Researchers measured Fe0.2Co0.8 and found that its saturation moment per atom is 1.95 μB.